Values from experiment

composition, source, zone-centre LO phonon [cm⁻¹]
"GaN (P63mc, film, wurtzite, A1, 2 um film on sapphire, 298 K)", lab-measured, 735
"BP (film, cubic (c-BP), polycrystalline film on Si, 3 sccm PH3, annealed at 1150 °C, residual stress)", lab-measured, 823